Values from experiment

composition	superconducting temperature (experimental) [K]
MgB2 (polycrystal, from 99% crystalline boron)	37.9
(TaNb)2(HfZrTi)7 (bcc, arc melted, nominal composition)	4.52
La2CaCu2O6 (slight oxygen excess)	45
TcBe22 (Fd-3m, ZrZn22 type)	5.25
PrO0.5F0.5BiS2 (zero field, resistive transition)	3.1
CoZr2 (I4/mcm, C16, Al2Cu type)	6.3
Tl2Ba2CaCu2O8 (Tl-2212, highest reported, ideal formula)	110
Tl2Ba2Ca2Cu3O10 (ceramic, Tl-2223, tetragonal, zero resistance, post-annealed at 750 C in evacuated quartz, nominal Tl1.7Ba2Ca2.3Cu3Oz)	127
Lu1.2Mo6Se8 (Chevrel)	6.2
Nb3Au (Pm-3n, A15, arc-melted)	11.1
AuIn2 (approximate value)	0.2
ScIr2 (Laves)	2.5
Y0.5Lu0.5Ba2Cu3O7 (ceramic, diamagnetic onset; oxygen content 7-delta)	90.2
Cd (hexagonal)	0.517
Bi1.6Pb0.4Sr1.8Ba0.2Ca2Cu2.2Ni0.8O10.191 (ceramic, pellet pressed at 0.3 GPa before sintering, measured at ambient pressure)	110
Cu1.75Mo6S8 (triclinic, low copper limit of phase)	9.9
Tl2Ba2CaCu2O8 (film, Tl-2212, zero resistance, c-axis oriented film on polycrystalline YSZ)	104
Tl2Ba2Ca2Cu3O10	120
CeCu2Si2 (sample 2)	0.47
SrTiO3 (one of two samples)	0.33
HgBa2CuO5 (Hg-1201, highest reported, optimized doping, nominal oxygen content)	97
H0.05Nb0.95 (body-centred cubic)	7.83
GdBa2Cu3O6.99 (Pmmm, orthorhombic)	94
Hg0.7Cr0.3Sr2CuO4.15	60